compound, source, Debye temperature [K]
"Na (zero-temperature value, extrapolated from 4 K, elastic)", lab-measured, 147.43
"Pb (effective value at T near half the Debye temperature, calorimetric)", lab-measured, 85
"FeS2 (Pa-3, pyrite, Debye-function fit to heat capacity data, calorimetric)", lab-measured, 645
Bi (rhombohedral), lab-measured, 119
"Ca (effective value at T near half the Debye temperature, calorimetric)", lab-measured, 230
"Ga (orthorhombic, mean value)", lab-measured, 240
"Ta0.20W0.80 (Im-3m, A2 (bcc), low-temperature limit, calorimetric)", lab-measured, 354
"Ni74.75Al25.25 (Pm-3m, Cu3Au type, from fit at 10 to 15 K, calorimetric)", lab-measured, 462